Laboratory data

According to lab measurements, SiC (ceramic, true specific gravity) has a density of 3.2 g/cm³.

In the laboratory, Na2ZnSn2Se6 (orthorhombic, calculated from X-ray cell) shows a density of 4.3 g/cm³.

According to lab measurements, Tl2CO3 has a density of 7.2 g/cm³.

According to lab measurements, BaCa2Al6Si9O30(H2O)2 (armenite) has a density of 2.8 g/cm³.

In the laboratory, RuSbTe (P21/c, arsenopyrite type, 298 K) shows a density of 8.9 g/cm³.

According to lab measurements, Ca4Al2O7(H2O)13 (printed as relative density) has a density of 2 g/cm³.

In the laboratory, BeSiN2 (P63mc, wurtzite, calculated from lattice parameters) shows a density of 3.2 g/cm³.

According to lab measurements, Lu (hcp, 293 K) has a density of 9.8 g/cm³.